KSmGeSe4 ($E_g$ = 2.2 eV) is a semiconductor.

Ga2Se3 (sphalerite) is a semiconductor whose band gap is 1.98 eV.